Reported measurements

formula, source, melting point [°C]
SiBrCl3, experimental, -62
ThSiO4, experimental, 1979
Cr3P (incongruent), experimental, 1510
GeF2, experimental, 111
CuInTe2 (liquidus point), experimental, 779.8
N2 (solid), experimental, -209.99
LaFeO3 (CaTiO3 type), experimental, 1890
LiYF4, experimental, 825
Nd2SiO5, experimental, 1980
"Hg (R-3m, approximate)", experimental, -39
Pb0.60Sn0.23Sb0.34S1.57 (incongruent), experimental, 617
Cu2Se, experimental, 1112
Eu2O3, experimental, 2350
YBe13 (approximate), experimental, 1920
SnCl4(H2O)3 (monoclinic), experimental, 80
RuO4 (yellow modification), experimental, 25
"Pb3O4 (minium, under O2)", experimental, 830
Eu(NO3)3(H2O)4, experimental, 91
CuAl2, experimental, 595
"V2C (P63/mmc, Fe2N type)", experimental, 2166
HoBr3, experimental, 919
CuCN (in N2), experimental, 473
PbBi2S4 (incongruent), experimental, 755
Na2HPO4(H2O)12, experimental, 38